Li2SO4(H2O) (monoclinic) | lab-measured | piezoelectric coefficient d34 -2.1 pC/N